Reported measurements

## Ti (293 K)
Experimental results
density: 4.5 g/cm³

## CuHgSeCl (orthorhombic)
Experimental results
density: 6.7 g/cm³

## Ba3NaSi2B6O13(OH)7 (garrelsite, calculated from lattice constants)
Experimental results
density: 3.7 g/cm³

## W (specific gravity)
Experimental results
density: 19 g/cm³